Reported measurements

By experiment, one obtains for YMn2O5 (4.2 K) a unit cell of a = 7.27 Å, b = 8.46 Å, c = 5.66 Å.
Measurements on Er(OH)3 (hexagonal) yield a unit cell of a = 6.23 Å, c = 3.51 Å.
By experiment, one obtains for WTe2 (orthorhombic WTe2 type) a unit cell of c = 14.054 Å.
By experiment, one obtains for PbAsSbS4 (twinnite, orthorhombic) a unit cell of b = 7.955 Å, c = 8.512 Å.
By experiment, one obtains for CoCl2 (R-3m, CdCl2 type) a unit cell of a = 3.54 Å.
Measurements on NiO (bunsenite, rhombohedral, hexagonal axes) yield a unit cell of a = 2.955 Å, c = 7.227 Å.
By experiment, one obtains for Zn (powder) a unit cell of a = 2.673 Å, c = 4.965 Å.
Measurements on XeF4 (monoclinic) yield a unit cell of b = 5.922 Å.
Measurements on Ca5(CrO4)3 yield a unit cell of a = 6.742 Å, b = 16.078 Å, c = 10.345 Å.
By experiment, one obtains for Ca2AsO4Cl (spodiosite type, orthorhombic) a unit cell of a = 6.324 Å, b = 7.104 Å, c = 11.048 Å.
By experiment, one obtains for Ca2RuH6 (Fm-3m, powder, fluorite-type metal lattice) a unit cell of a = 7.24 Å.
By experiment, one obtains for Ba2.67La0.33Sn0.67Bi2.33Se8 (orthorhombic) a unit cell of a = 13.062 Å, b = 4.46 Å, c = 29.892 Å.
Measurements on Fe4(PO4)3(OH)3(H2O)5 (tinticite) yield a unit cell of a = 13.65 Å, b = 6.542 Å, c = 12.31 Å.
By experiment, one obtains for Al2Cu (I4/mcm, θ) a unit cell of a = 6.07 Å, c = 4.87 Å.
Measurements on ZnTe (F-43m, zincblende) yield a unit cell of a = 6.103 Å.
Measurements on CuSO4(H2O)5 (triclinic) yield a unit cell of a = 6.12 Å, b = 10.7 Å, c = 5.97 Å.
By experiment, one obtains for ZnWO4 a unit cell of a = 4.692 Å, b = 5.72 Å, c = 4.927 Å.
Measurements on NaAlSi3O8 (high albite (analbite), triclinic) yield a unit cell of a = 8.16 Å, b = 12.87 Å, c = 7.106 Å.
By experiment, one obtains for TiO (Fm-3m, NaCl type, disordered vacancies, about 15% on both sites) a unit cell of a = 4.181 Å.
Measurements on Nb0.50Zr0.45Hf0.05 (bcc β solid solution, cold-worked wire, nominal composition) yield a unit cell of a = 3.435 Å.
Measurements on SmFeO3 (orthorhombic perovskite) yield a unit cell of b = 5.592 Å, c = 7.711 Å.
By experiment, one obtains for CdY4S7 (monoclinic) a unit cell of c = 11.49 Å.
Measurements on BaO2(H2O2)2 (α) yield a unit cell of a = 8.454 Å, b = 6.398 Å, c = 8.084 Å.
By experiment, one obtains for Os (hex) a unit cell of a = 2.74 Å.
Measurements on Ba (Im-3m, bcc, 299 K) yield a unit cell of a = 5.013 Å.
Measurements on MnTiO3 (R-3, ilmenite, 298 K) yield a unit cell of c = 14.283 Å.
By experiment, one obtains for CuDy3SiS7 (hexagonal) a unit cell of c = 5.665 Å.
Measurements on CaGa2S4 (orthorhombic) yield a unit cell of a = 20.09 Å, b = 20.09 Å, c = 12.11 Å.
Measurements on Tl3PbBr5 (orthorhombic) yield a unit cell of a = 15.395 Å, b = 9.055 Å, c = 8.544 Å.
By experiment, one obtains for CaSO4 (anhydrite) a unit cell of a = 6.993 Å, b = 6.995 Å, c = 6.245 Å.
By experiment, one obtains for KCoF3 (perovskite-type) a unit cell of a = 4.071 Å.
By experiment, one obtains for AlB2 (hexagonal) a unit cell of c = 3.253 Å.